Measurements on SiC (P63mc, 6H, donor, one of three levels, for P) yield a defect level below the conduction band of 91.5 meV.
Measurements on GaP (donor, for Te) yield a defect level below the conduction band of 92.6 meV.
By experiment, one obtains for SiC (6H, donor, quasi-cubic k2 site, for N) a defect level below the conduction band of 145 meV.
Measurements on CdS (donor, anion site, for F) yield a defect level below the conduction band of 35 meV.
Measurements on CdTe (film, donor, substitutional, conducting n-type film, for In, 1.6 K) yield a defect level below the conduction band of 14.8 meV.
By experiment, one obtains for Ge (substitutional donor, deeper of two levels, for Te) a defect level below the conduction band of 300 meV.
Measurements on SiC (P63mc, 6H, donor, k2 site (C site), for N) yield a defect level below the conduction band of 142.4 meV.
Measurements on GaP (isoelectronic electron trap, P site, approximate, for N) yield a defect level below the conduction band of 8 meV.
By experiment, one obtains for GaP (for Ge) a defect level below the conduction band of 200 meV.
By experiment, one obtains for ZnTe (donor, for Al) a defect level below the conduction band of 18.5 meV.
By experiment, one obtains for SiC (cubic, donor, isolated N on carbon site, attribution most probable, for N) a defect level below the conduction band of 53.5 meV.
Measurements on Si (donor, neutral Se2 pair, C-center, for Se pair) yield a defect level below the conduction band of 206.4 meV.
By experiment, one obtains for SiC (P63mc, film, 4H, donor, cubic C site, total N 3e15 cm-3, for N) a defect level below the conduction band of 102 meV.
By experiment, one obtains for Si (donor, ground state, for Sb) a defect level below the conduction band of 42.5 meV.
Measurements on Ga2O3 (C2/m, film, β, donor, Ge concentration 3.0e17 cm-3, for Ge) yield a defect level below the conduction band of 29 meV.
Measurements on SiC (6H, donor, approximate activation energy, for N) yield a defect level below the conduction band of 85 meV.
By experiment, one obtains for Si (double donor, 0/+, for thermal donor C) a defect level below the conduction band of 64.4 meV.
By experiment, one obtains for CuInSe2 (chalcopyrite, donor, for Se vacancy) a defect level below the conduction band of 80 meV.
Measurements on In0.53Ga0.47As (acceptor, Fe2+/3+, for Fe) yield a defect level below the conduction band of 340 meV.
By experiment, one obtains for GaP (donor, Ga site, thermal ionization, extrapolated to infinite dilution, for Si) a defect level below the conduction band of 83.4 meV.
By experiment, one obtains for CdS (donor, interstitial, for Li) a defect level below the conduction band of 28.6 meV.
By experiment, one obtains for SiC (P63mc, 6H, donor, hexagonal site, N_D 3.2e18 cm-3, for N) a defect level below the conduction band of 77 meV.
Measurements on GaAs (donor, for Sn) yield a defect level below the conduction band of 5.817 meV.
Measurements on GaAs (donor, for C) yield a defect level below the conduction band of 6 meV.
Measurements on Al0.45Ga0.55As (donor, apparent ionisation energy, LPE, composition approximate, for Sn) yield a defect level below the conduction band of 130 meV.
Measurements on SiC (6H, donor, shallowest of the inequivalent carbon sites, rounded value, for N) yield a defect level below the conduction band of 80 meV.
By experiment, one obtains for ZnSe (donor, interstitial, for Li) a defect level below the conduction band of 26 meV.
By experiment, one obtains for Si (film, donor, at about 1e17 cm-3 doping, MBE layer, for Sb) a defect level below the conduction band of 27.2 meV.
By experiment, one obtains for GaP (donor, Ga site, for Li) a defect level below the conduction band of 61 meV.
Measurements on Si (-/0 transition, for divacancy) yield a defect level below the conduction band of 413 meV.
By experiment, one obtains for GaP (donor, Ga site, for Ge) a defect level below the conduction band of 201 meV.
Measurements on GaP (donor, interstitial site B, for Li) yield a defect level below the conduction band of 88.3 meV.